AuTeI has a 0.9 eV bandgap. Rb2Au2Cd2S4 has a bandgap of around 2.81 eV. AuTl is metallic, so its bandgap is 0 eV. AuTh2 has a bandgap of 0 eV. It is a metal.